Measured properties

CdPd(CN)6 (for C-N) by measurement -> bond length 1.14 Å
S (S12, for S-S) by measurement -> bond length 2.053 Å
Cu2P4O12 (mean over all PO4 tetrahedra, for P-O) by measurement -> bond length 1.538 Å
TlCl (for Tl-Cl) by measurement -> bond length 3.31 Å
Rb2O2 (Immm, for Rb-O) by measurement -> bond length 2.84 Å
Mg2SiO4 (forsterite, mean over octahedral M1 site, for Mg-O) by measurement -> bond length 2.094 Å
KF (Fm-3m, rocksalt, for K-F, 293 K) by measurement -> bond length 2.674 Å
Ir (fcc, for Ir-Ir) by measurement -> bond length 2.69 Å
Be (hcp, for Be-Be, 293 K) by measurement -> bond length 2.225 Å
Xe (Fm-3m, fcc, for Xe-Xe) by measurement -> bond length 4.42 Å
CaMgSi2O6 (diopside, average over the polyhedron, for Mg-O) by measurement -> bond length 2.08 Å
Mn(NH4)2(PO3)4 (P21/c, shortest of six Mn-O distances, for Mn-O) by measurement -> bond length 2.07 Å
Au (Fm-3m, fcc, for Au-Au, 298 K) by measurement -> bond length 2.88 Å
SnF2 (β, for Sn-F) by measurement -> bond length 1.89 Å
Li6WN4 (P42/nmc, fluorite-derived, mean over 4 neighbours, for W-N) by measurement -> bond length 1.91 Å
YP (Fm-3m, NaCl type (B1), for Y-P) by measurement -> bond length 2.83 Å